Measured properties

| composition | Debye temperature [K], lab-measured |
|---|---|
| C (diamond) | 1840 |
| As2O5 (from heat capacity near T = half theta, calorimetric) | 240 |
| Be (elastic, 0 K) | 1462 |
| Pb (from the -2 moment of the phonon spectrum (Debye-Waller type)) | 88 |
| Au (from low-temperature heat capacity, calorimetric) | 165 |
| InP (F-43m, zinc blende, calorimetric) | 425 |
| Al (Fm-3m, fcc, from low-temperature specific heat, calorimetric) | 423 |
| InSb (F-43m, sphalerite) | 202 |
| BaO (Fm-3m, rock salt, Hill average of single-crystal constants, elastic, 280 K) | 296.4 |
| Sn (tetragonal, for T near half the Debye temperature, calorimetric) | 140 |
| YCo12B6 (calorimetric) | 580 |
| NO (solid, low temperature, not extrapolated to 0 K) | 119 |